Laboratory data

Experiments find that Be (P63/mmc, hcp, 298 K) has a Poisson's ratio of 0.039.
Experiments find that Lu2O3 (1269 K) has a Poisson's ratio of 0.289.
Experiments find that CeO2 (cubic) has a Poisson's ratio of 0.311.
Experiment gives B4C (rhombohedral) a Poisson's ratio of 0.207.